Laboratory data

Measurements on ZnTm2S4 (Er2MnS4 type, optical absorption) yield an optical gap of 3.6 eV. Measurements on LaCuOS (film, Sr-doped, 150 nm film) yield an optical gap of 3.1 eV. Measurements on In2O3 (film, undoped film, Tauc plot) yield an optical gap of 3.5 eV. By experiment, one obtains for As27(Se2Te)11 (amorphous, photon energy where absorption coefficient is about 8 cm-1, optical transmission, 298 K) an optical gap of 1.0 eV. By experiment, one obtains for Si (Fd-3m, powder, type II clathrate, guest-free Si136, approximate value, reflectance and transmission) an optical gap of 1.9 eV. Measurements on ZnO (film, sputtered, O2 flow 10 sccm, annealed 500 C, Tauc plot) yield an optical gap of 3.3 eV. By experiment, one obtains for NbO2F (Pm-3m, ReO3 type, diffuse reflectance) an optical gap of 3.1 eV. Measurements on BiOBr (powder, undoped solvothermal microspheres) yield an optical gap of 2.6 eV.